Li2BaGeSe4
Band gap: 2.4 eV

CePt4Ge12
Band gap: 0 eV